Experimental results

In the laboratory, FeTe0.8S0.2 (polycrystal, tetragonal, as-grown) shows a unit cell of a = 3.82 Å, c = 6.24 Å.

According to lab measurements, Ge3Co2O8 (ordered spinel) has a unit cell of a = 8.24 Å.

According to lab measurements, SmS (black (semiconducting)) has a unit cell of a = 5.97 Å.

In the laboratory, FeTi2O5 shows a unit cell of a = 3.74 Å, b = 9.8 Å, c = 10.04 Å.